Reported measurements

As measured, Al is found to have a superconducting temperature of 1.2 K.
LuIr2 (Laves) was studied experimentally, and its superconducting temperature equals 2.9 K.
As measured, LaSi5 (α) is found to have a superconducting temperature of 12 K.
Mo (crystalline bulk element, uncharged) was studied experimentally, and its superconducting temperature equals 0.92 K.